Researchers measured SiC (1200 K) and found that its thermal conductivity is 58 W/(m K).

Researchers measured Ti0.855Cr0.145 (bcc, approximate, matrix phase in diffusion couple) and found that its thermal conductivity is 7 W/(m K).

Researchers measured Au (fcc) and found that its thermal conductivity is 296 W/(m K).

When SiO2 (amorphous, fused silica, 194 K) is measured, the thermal conductivity is 1.2 W/(m K).

Researchers measured Mo (160 K) and found that its thermal conductivity is 143.7 W/(m K).

When Mg2SiO4 (Cr-doped laser crystal) is measured, the thermal conductivity is 5 W/(m K).

Researchers measured Zn (373 K) and found that its thermal conductivity is 110.8 W/(m K).

When Bi2Te2.7Se0.3 (polycrystal, lattice part, n-type, as-pressed fine-grained, perpendicular to press direction) is measured, the thermal conductivity is 0.7 W/(m K).

When H2O (ice, 273 K) is measured, the thermal conductivity is 2.24 W/(m K).

Researchers measured H2 (solid, para-hydrogen with 0.5% ortho, 6 K) and found that its thermal conductivity is 30 W/(m K).

Researchers measured MgO (periclase, 573 K) and found that its thermal conductivity is 28.9 W/(m K).

When K8Ga8Sn38 (clathrate-I, 298 K) is measured, the thermal conductivity is 2 W/(m K).

When Cr7C3 (zero porosity, 293 K) is measured, the thermal conductivity is 15.2 W/(m K).

When Ni (298 K) is measured, the thermal conductivity is 81.6 W/(m K).

When Ir (from smoothed fit to data, 200 K) is measured, the thermal conductivity is 151.47 W/(m K).

When Bi (rhombohedral, along c, 273 K) is measured, the thermal conductivity is 5.54 W/(m K).

When ThO2 (sample density 9.11 g/cm3, 1000 K) is measured, the thermal conductivity is 3.68 W/(m K).

Researchers measured Al6Si2O13 (mullite) and found that its thermal conductivity is 5.45 W/(m K).

When Ni (373 K) is measured, the thermal conductivity is 83.1 W/(m K).

Researchers measured CsI (298 K) and found that its thermal conductivity is 1.13 W/(m K).

Researchers measured Ag (99.99% pure, 77 K) and found that its thermal conductivity is 420 W/(m K).

Researchers measured SiC (4H) and found that its thermal conductivity is 430 W/(m K).

When Al2O3 (ceramic, sintered, 0% porosity, 400 K) is measured, the thermal conductivity is 30 W/(m K).

Researchers measured Ca0.076Zr0.924O1.924 (ceramic, 600 K) and found that its thermal conductivity is 2.01 W/(m K).

Researchers measured Ge (293 K) and found that its thermal conductivity is 55 W/(m K).

Researchers measured Cu (1273 K) and found that its thermal conductivity is 340 W/(m K).

When Ta (heat-exchanger construction material) is measured, the thermal conductivity is 53 W/(m K).

When Be (smoothed by polynomial fit in temperature, 298 K) is measured, the thermal conductivity is 199.66 W/(m K).

When CoSb3 (Im-3, skutterudite, 300 K) is measured, the thermal conductivity is 5 W/(m K).

Researchers measured CaGdAlO4 (Yb-doped) and found that its thermal conductivity is 6.6 W/(m K).

When YBa2Cu3O7 (oxygen content 7-delta, 298 K) is measured, the thermal conductivity is 2.7 W/(m K).

When Ga2O3 (β, EFG-grown, along [102]) is measured, the thermal conductivity is 18.39 W/(m K).